[measured] BaTiO3 (tetragonal 4mm): piezoelectric coefficient d31 = -34.5 pC/N
[measured] ZnO (representative bulk value): piezoelectric coefficient d31 = -5 pC/N